Reported measurements

By experiment, one obtains for SiO2 (amorphous, fused quartz) a Young's modulus of 76 GPa.

Measurements on NaCl yield a Young's modulus of 39 GPa.

Measurements on SiO2 (α-quartz, 296 K) yield a Young's modulus of 95 GPa.

Measurements on Ti2AlC (MAX phase, hexagonal) yield a Young's modulus of 278 GPa.

Measurements on TiC (Fm-3m, ceramic, NaCl type, hot pressed, porosity below 2%, 296 K) yield a Young's modulus of 439 GPa.

By experiment, one obtains for Er a Young's modulus of 73 GPa.

By experiment, one obtains for Yb2O3 (ceramic) a Young's modulus of 190 GPa.

Measurements on Cu0.9992Mg0.0008 (polycrystal, 87% cold drawn, 298 K) yield a Young's modulus of 139 GPa.

Measurements on C ((100) face, diamond) yield a Young's modulus of 1050 GPa.

Measurements on Fe (polycrystal, cold rolled) yield a Young's modulus of 205 GPa.

By experiment, one obtains for SiC (F-43m, polycrystal, β, CVD) a Young's modulus of 466 GPa.

Measurements on Si (approximate, along [100]) yield a Young's modulus of 130 GPa.